{"formula": "NH4Br (γ, B25 type, 173 K)", "source": "measured", "unit cell": "a = 5.71 Å, c = 4.05 Å"}